Experimental results

Task: give the experimental result for Sn (273 K).
Answer: resistivity 10 μΩ cm

Q: What resistivity has been measured for Pr (P63/mmc, polycrystal, α, double hexagonal close-packed, 296 K)?
A: 67 μΩ cm.